Values from experiment

Task: give the experimental result for FeO (face-centred cubic).
Answer: Néel temperature 198 K

Q: What Néel temperature has been measured for FeTiO3 (R-3, ilmenite)?
A: 60 K.